Experimental results

| formula | nanoindentation hardness [GPa], experimental |
|---|---|
| BP (film, sputtered about 300 nm film on substrate, PH3 flow 6 sccm, contains cubic BP microcrystals) | 25.625 |